Experimental results

- Mn3(AsO4)(OH)4 (flinkite): density (measured) 3.87 g/cm³
- Au (specific gravity relative to water): density (measured) 19.36 g/cm³
- Ba0.985La0.01TiO3 (powder, tetragonal, X-ray density): density (measured) 6.001 g/cm³
- H2O (P63/mmc, ice Ih): density (measured) 0.926 g/cm³
- TlPbBiTe3 (cubic): density (measured) 8.038 g/cm³
- Al2O3 (polycrystal, continuous fiber, >99 wt% Al2O3): density (measured) 3.95 g/cm³
- KMnBr3 (Pnma, powder, NH4CdCl3 type, 298 K): density (measured) 3.85 g/cm³
- Cu3AsS4 (enargite): density (measured) 4.45 g/cm³
- K2SO4 (303 K): density (measured) 2.657 g/cm³
- TbB12 (Fm-3m, UB12 type): density (measured) 4.538 g/cm³
- Ce (gamma, 293 K): density (measured) 6.77 g/cm³
- Al8C7Si (P63/mmc, hexagonal): density (measured) 2.98 g/cm³